Reported measurements

compound	density (lab-measured) [g/cm³]
Na6Al6Si30O72(H2O)24 (C2/m, clinoptilolite)	2.16
GaS	3.8
ReB2 (hexagonal, theoretical density)	12.68
Ca5(AsO4)3F (P63/m, svabite, calculated from X-ray cell)	3.708